Experimental results

[experimental] SiC (3C, 298 K): density = 3.166 g/cm³
[experimental] BaGa2SiSe6 (trigonal, X-ray density): density = 4.984 g/cm³
[experimental] Ni3P (I-4, Fe3P type, 298 K): density = 7.7 g/cm³
[experimental] Nd0.33NbO3 (perovskite, from unit-cell volume): density = 5.289 g/cm³
[experimental] KrF2 (tetragonal, 298 K): density = 3.24 g/cm³
[experimental] Pb3O4 (tetragonal, 293 K): density = 8.79 g/cm³
[experimental] Kr (fcc): density = 3.07 g/cm³
[experimental] BaAl2Si2O8 (celsian, monoclinic): density = 3.45 g/cm³
[experimental] KI (Tl-activated, about 0.1 mol%): density = 3.2 g/cm³
[experimental] V (cold-worked wire, specific gravity, 295 K): density = 6 g/cm³
[experimental] Si (diamond): density = 2.33 g/cm³
[experimental] Ag0.943Au0.057 (10 wt% Au): density = 11 g/cm³
[experimental] AlAs (cubic, 300 K): density = 3.76 g/cm³
[experimental] Ca6Si6O17(OH)2 (xocotlite, monoclinic): density = 2.71 g/cm³
[experimental] CuSO4(H2O)3 (bonattite): density = 2.68 g/cm³
[experimental] Ag3SbS3 (pyrargyrite, specific gravity, natural mineral): density = 5.8 g/cm³
[experimental] VBr3(H2O)6 (P21/c): density = 2.48 g/cm³
[experimental] S (face-centered orthorhombic, 293 K): density = 2.07 g/cm³
[experimental] Ti0.706V0.294 (bcc): density = 4.929 g/cm³
[experimental] Na2B4O7(H2O)10 (borax, specific gravity, rounded): density = 1.7 g/cm³
[experimental] Mg2(CO3)(OH)2(H2O)3 (artinite, calculated from X-ray cell): density = 2.047 g/cm³
[experimental] MgBO2(OH) (szaibelyite): density = 2.76 g/cm³
[experimental] CdAl2Te4 (defect chalcopyrite or defect stannite, 298 K): density = 5.1 g/cm³
[experimental] Cu (Fm-3m, fcc, 293 K): density = 8.93 g/cm³
[experimental] FeO (Fm-3m, rock-salt, wuestite Fe_xO, nominally FeO, 298 K): density = 5.87 g/cm³
[experimental] Na8Mn2(Ge2Se6)2 (monoclinic, from X-ray cell, 220 K): density = 4.061 g/cm³
[experimental] MnZrF6 (hexagonal, LiSbF6 type): density = 3.18 g/cm³
[experimental] P2O3 (monoclinic): density = 2.135 g/cm³
[experimental] Cu(H2O)6GaF5(H2O) (monoclinic): density = 2.2 g/cm³
[experimental] Gd (hcp, 293 K): density = 7.87 g/cm³
[experimental] Pr6Ge2.5S14 (hexagonal): density = 4.74 g/cm³
[experimental] WC (theoretical (full) density): density = 15.7 g/cm³